Laboratory data

## KIO3 (P1, triclinic, 298 K)
Measured results
formation enthalpy: -508.2 kJ/mol

## K2PtCl4
Measured results
formation enthalpy: -1064 kJ/mol